Laboratory data

Experiment gives Mg(UO2)6(MoO4)7(H2O)14 a unit cell of a = 11.313 Å, b = 20.163 Å, c = 23.877 Å.
Experiments find that Mn1.80Co0.20Sb (P4/nmm, Cu2Sb type, ferrimagnetic state at exchange inversion temperature, 152 K) has a unit cell of c = 6.427 Å.
Experiment gives Pb3SO6 (β, monoclinic) a unit cell of b = 5.785 Å.
Experiments find that KMgN (tetragonal) has a unit cell of a = 8.97 Å, c = 6.9 Å.
Experiments find that CsNd(PO3)4 (monoclinic) has a unit cell of a = 7.145 Å.
Experiment gives CaWO4 (I41/a, scheelite) a unit cell of a = 5.243 Å, c = 11.374 Å.
Experiment gives K2Pt(OH)6 (R-3, Na2Sn(OH)6 type) a unit cell of c = 12.84 Å.
Experiment gives Bi12PbO19 (Fm-3m, powder, fluorite, 983 K) a unit cell of a = 5.64 Å.
Experiment gives LiNiO2 (rhombohedral, hexagonal axes) a unit cell of a = 2.88 Å, c = 14.2 Å.
Experiments find that Cs2KFe(CN)6 (P21/n setting, 295 K) has a unit cell of a = 11.145 Å, b = 8.131 Å, c = 7.664 Å.
Experiment gives (Ni0.70Mn0.30)3(PO4)2 (sarcopside) a unit cell of a = 10.267 Å, b = 4.726 Å, c = 5.961 Å.
Experiments find that Y3O(OH)5Cl2 (Y3O(OH)5Cl2 type) has a unit cell of a = 13.23 Å, b = 3.73 Å, c = 8.24 Å.
Experiment gives ZrSiO4 (I41/amd, zircon, natural, 100 ppm U) a unit cell of a = 6.612 Å, c = 5.994 Å.
Experiments find that Li(N2H5)SO4 (orthorhombic) has a unit cell of a = 9.913 Å, b = 8.969 Å, c = 5.178 Å.
Experiments find that RhSn2 (I4/mcm, CuAl2 type (C16), high-temperature modification) has a unit cell of a = 6.398 Å, c = 5.643 Å.
Experiment gives CaMnSiO4 (glaucochroite) a unit cell of a = 4.92 Å, b = 11.14 Å, c = 6.5 Å.